## La0.7Sr0.3MnO3 (approximate, 77 K)
Measured results
resistivity: 200 μΩ cm

## Mn0.05Ti0.95O (Fm-3m, ceramic, NaCl type, conductivity, metallic, 500 K)
Measured results
resistivity: 444.4 μΩ cm

## Ti (α, high purity, 293 K)
Measured results
resistivity: 42 μΩ cm

## Rb (polycrystal, 100 K)
Measured results
resistivity: 3.36 μΩ cm

## Rb (298 K)
Measured results
resistivity: 13.2 μΩ cm

## Er (298 K)
Measured results
resistivity: 87 μΩ cm

## Re (2373 K)
Measured results
resistivity: 106.5 μΩ cm

## ThS (cubic, 293 K)
Measured results
resistivity: 20 μΩ cm

## Pt (ideal resistivity, 77 K)
Measured results
resistivity: 1.78 μΩ cm

## Ag (polycrystal, wrought, annealed)
Measured results
resistivity: 1.59 μΩ cm

## W
Measured results
resistivity: 5.03 μΩ cm

## Al (Fm-3m, fcc, 298 K)
Measured results
resistivity: 2.7 μΩ cm

## Ag (printed as conductivity, 273 K)
Measured results
resistivity: 1.5 μΩ cm

## Cu0.882Ni0.118 (formula converted from nominal weight percent)
Measured results
resistivity: 14.96 μΩ cm

## Ag (ideal (phonon) part, residual subtracted, 220 K)
Measured results
resistivity: 1.16 μΩ cm

## Nb (273 K)
Measured results
resistivity: 15.22 μΩ cm

## W (293 K)
Measured results
resistivity: 5.9 μΩ cm

## Pb (293 K)
Measured results
resistivity: 22 μΩ cm

## Cu0.0304Au0.9696 (400 K)
Measured results
resistivity: 4.45 μΩ cm

## Pt (cubic, purest metal, from measured resistivity-temperature coefficient product, 273 K)
Measured results
resistivity: 9.8 μΩ cm

## LiV2O4 (Fd-3m, spinel, 300 K)
Measured results
resistivity: 800 μΩ cm

## Zr (293 K)
Measured results
resistivity: 40.6 μΩ cm

## Sr2FeMoO6 (tetragonal double perovskite, approximate)
Measured results
resistivity: 400 μΩ cm

## Mg0.9954Sm0.0046 (polycrystal, solid solution, quenched from 510 C, undeformed)
Measured results
resistivity: 14.9 μΩ cm

## Pd (polycrystal, 100 K)
Measured results
resistivity: 2.62 μΩ cm

## Cu (typical value, 298 K)
Measured results
resistivity: 1.673 μΩ cm

## Cu0.83Pd0.17 (disordered, phonon part only, 298 K)
Measured results
resistivity: 1.4 μΩ cm

## Fe (electrical conductivity, high-purity, approximate, 300 K)
Measured results
resistivity: 10 μΩ cm

## Co72B24C4 (amorphous, 298 K)
Measured results
resistivity: 117 μΩ cm

## YbRh2Si2 (approximate total resistivity, 15 K)
Measured results
resistivity: 30 μΩ cm

## Ni (at 0.95 of melting temperature)
Measured results
resistivity: 60 μΩ cm

## Al (polycrystal, EC-0 conductor grade, annealed)
Measured results
resistivity: 2.8 μΩ cm